Laboratory data

## AgSnSe2 (cubic)
Lab-measured results
density: 6.98 g/cm³

## IF7 (Aea2, I, orthorhombic, 128 K)
Lab-measured results
density: 3.62 g/cm³

## CeAl3(PO4)2(OH)6 (R-3m, florencite, X-ray density)
Lab-measured results
density: 3.73 g/cm³

## Cd (cast, 298 K)
Lab-measured results
density: 8.648 g/cm³

## Na3VSO3(H2O)10 (specific gravity)
Lab-measured results
density: 1.7727 g/cm³

## Be3Al2Si6O18 (beryl)
Lab-measured results
density: 2.645 g/cm³

## Ba
Lab-measured results
density: 3.59 g/cm³

## Zn (pressed, 288 K)
Lab-measured results
density: 7.2 g/cm³

## EuTe (cubic crystals, 298 K)
Lab-measured results
density: 6.48 g/cm³

## Al2O3 (α, 293 K)
Lab-measured results
density: 3.97 g/cm³

## Pb0.689In0.311 (20 wt% In alloy, 300 K)
Lab-measured results
density: 10.27 g/cm³

## Sr3Ge2O4Se3 (trigonal, calculated from X-ray cell)
Lab-measured results
density: 4.6 g/cm³

## Pu (δ', body-centered tetragonal, 738 K)
Lab-measured results
density: 16 g/cm³

## NiS (R3m, millerite, specific gravity of mineral)
Lab-measured results
density: 5.4 g/cm³

## TaB2 (ceramic, listed as bulk density)
Lab-measured results
density: 12.4 g/cm³

## Pd0.5Ag0.5
Lab-measured results
density: 11.2 g/cm³

## NiO (crystallised)
Lab-measured results
density: 6.8 g/cm³

## KF (cubic, 180 K)
Lab-measured results
density: 2.5524 g/cm³

## ZnSnSb2 (298 K)
Lab-measured results
density: 5.73 g/cm³

## Ni (140 K)
Lab-measured results
density: 8.951 g/cm³

## HoB12
Lab-measured results
density: 4.652 g/cm³

## MnS (α)
Lab-measured results
density: 4.03 g/cm³

## CuLuPbSe3 (orthorhombic, calculated from X-ray cell)
Lab-measured results
density: 8.09 g/cm³

## Ag0.93Cu1.07S (II, hexagonal, X-ray density, 373 K)
Lab-measured results
density: 6.316 g/cm³

## UO2 (Fm-3m, uraninite, fluorite type, calculated from X-ray cell)
Lab-measured results
density: 10.968 g/cm³

## Fe1.96Mg0.66Mn0.33Ca0.09Al1.96Si3O12 (garnet, 298 K)
Lab-measured results
density: 4.131 g/cm³

## SnS2 (berndtite, average specific gravity of natural samples)
Lab-measured results
density: 4.5 g/cm³

## CaMg(AsO4)(OH)(H2O)5 (P21/m, camgasite, measured specific gravity)
Lab-measured results
density: 2.4 g/cm³

## Co (coarsely rounded value)
Lab-measured results
density: 9 g/cm³

## PuAl3 (cubic, form stable above 1483 K)
Lab-measured results
density: 6.862 g/cm³

## (BH2NH2)3 (orthorhombic, calculated from lattice parameters, 298 K)
Lab-measured results
density: 0.95 g/cm³

## Rb
Lab-measured results
density: 1.629 g/cm³